Laboratory data

Nb (Debye fit near T/theta = 0.3, calorimetric) | lab-measured | Debye temperature 265 K
Cr (chosen to fit specific heat at 100-300 K, calorimetric, 100 to 300 K) | lab-measured | Debye temperature 440 K
Nb (from specific heat at T near half the Debye temperature, calorimetric) | lab-measured | Debye temperature 265 K
Ba8Ni3.4Si42.6 (type-I clathrate, calorimetric) | lab-measured | Debye temperature 430 K
Au (Fm-3m, fcc) | lab-measured | Debye temperature 162 K
KCl | lab-measured | Debye temperature 231 K
Nb0.85Mo0.15 (Im-3m, bcc, calorimetric) | lab-measured | Debye temperature 265 K
GdMg (Pm-3m, CsCl type, diffraction, 298 K) | lab-measured | Debye temperature 101 K
B (effective value at T near half the Debye temperature, calorimetric) | lab-measured | Debye temperature 1220 K
Tb (for T near half the Debye temperature, calorimetric) | lab-measured | Debye temperature 175 K
LiCl (from low-temperature T^3 heat capacity, calorimetric) | lab-measured | Debye temperature 422 K
C (Fd-3m, diamond, Debye model fit to specific heat, 300-1100 K, calorimetric, 300 to 1100 K) | lab-measured | Debye temperature 1880 K
KTaO3 (cubic perovskite, low-temperature limit, elastic) | lab-measured | Debye temperature 594 K
Pr (hexagonal, determined at low temperature) | lab-measured | Debye temperature 152 K
Y2.7Ce0.3Fe5O12 (Ia-3d, garnet, Mössbauer Debye temperature of tetrahedral 24d Fe site only, for Fe) | lab-measured | Debye temperature 444 K
V3Ir (Pm-3n, A15) | lab-measured | Debye temperature 460 K